Experimental results

compound & method & static permittivity \\
\hline
KH2AsO4 (clamped, in the basal plane) & experiment & 53 \\
La0.1Li0.1NaBa1.8Nb5O15 (orthorhombic tungsten bronze, at 10 kHz, along c, 298 K) & experiment & 710 \\
KMg3AlSi3O10F2 (fluorophlogopite, synthetic, above 1 MHz) & experiment & 6.5 \\
Ba0.94Ca0.06Ti0.9Sn0.1O3 (ceramic, R-O-T phase boundary, 298 K) & experiment & 6700 \\
PbS (77 K) & experiment & 184 \\
Ba2Ti9O20 (ceramic, microwave, about 4 GHz) & experiment & 40 \\
InSb (lattice and electronic part, free carriers excluded, 298 K) & experiment & 17.72 \\
LiIO3 (point group 6, clamped, in the basal plane) & experiment & 8 \\
SiO2 (amorphous, fused quartz, low frequency, 298 K) & experiment & 3.8 \\
Sr0.48Ba0.52Nb2O6 (tetragonal tungsten bronze) & experiment & 380 \\
Mg4(CO3)3(OH)2(H2O)3 (polycrystal, 298 K) & experiment & 5.13 \\
PbSe (298 K) & experiment & 210 \\
CaF2 (Fm-3m, fluorite, static or low frequency) & experiment & 6.92 \\
BaTiO3 (typical value, low audio frequency, 298 K) & experiment & 1200 \\
SiO2 (amorphous, fused silica, radar frequency) & experiment & 3.7 \\
LiTaO3 (clamped, along c, 298 K) & experiment & 43 \\
SiO2 (amorphous, film, photo-CVD film) & experiment & 3.9 \\
KNbO3 (orthorhombic, clamped, along axis 1, 298 K) & experiment & 37 \\
SiC (ceramic, at 2.8 GHz, loss factor 0.77, 298 K) & experiment & 11.31 \\
BaTiO3 (film, approximate) & experiment & 200 \\
CdTe (F-43m, zincblende) & experiment & 10.9 \\
AlN (P63mc, wurtzite, at 1 MHz) & experiment & 9 \\
GaAs (300 K) & experiment & 12.4 \\
CsH2AsO4 (tetragonal, along c) & experiment & 34 \\
Ba4Sm9.2333Li0.3Ti18O54 (ceramic, microwave frequency, near this composition) & experiment & 83 \\
Al2O3 (sapphire, 1 MHz to 8.5 GHz, along c, 298 K) & experiment & 11.58 \\
Bi0.47Na0.47Ba0.06TiO3 (ceramic, poled, eps33 at constant stress) & experiment & 580 \\
(Sr0.1Ba0.9)(Ti0.1Zn0.3Ta0.6)O3 (ceramic, at 7 GHz) & experiment & 33.7 \\
Ba4.2Sm7.3Nd1.9Ti18O54 (ceramic, at about 3 GHz, 298 K) & experiment & 79.6 \\
Be2SiO4 (phenacite, at 1 MHz, average over directions) & experiment & 6.21 \\
InAs & experiment & 14.4 \\
BaSO4 (barite, radio frequencies, natural mineral, along a) & experiment & 7.85 \\